Experimental results

compound & method & heat capacity [cal/(mol K)] \\
\hline
PbI2 (298 K) & experiment & 19 \\
Au & experiment & 6.2 \\
SrI2 (298.15 K) & experiment & 19 \\
LiTaO3 (approximate value, 298 K) & experiment & 24 \\
Tl2Te (298 K) & experiment & 18 \\
Tl (constant pressure, 293 K) & experiment & 6.4 \\
ErCl3 (298 K) & experiment & 24 \\
Tl2O3 (298.15 K) & experiment & 25 \\
MgAl2O4 (Fd-3m, spinel, 300 K) & experiment & 28 \\
SiC (β cubic, 298 K) & experiment & 6.4 \\
MgSO4(H2O)6 (298 K) & experiment & 83 \\
CaSO4(H2O)2 (298 K) & experiment & 44 \\
Mg (tabulated as Cv, said usable as Cp, 300 K) & experiment & 5.7 \\
Fe3Si (298 K) & experiment & 24 \\
Se (P3221, hexagonal, 298.16 K) & experiment & 6.1 \\
PbO2 (P42/mnm, β (rutile)) & experiment & 15 \\
La2Se3 (298 K) & experiment & 30 \\
Ag2SO4 (298 K) & experiment & 31 \\
Na2B4O7(H2O)10 (292 to 323 K) & experiment & 147 \\
BeF2 (A, 298 K) & experiment & 12 \\
ZnTe (298 K) & experiment & 12 \\
Pb (300 K) & experiment & 6.4 \\
UO3 (probably form III, 300 K) & experiment & 20 \\
NbC0.996 (298.15 K) & experiment & 8.8 \\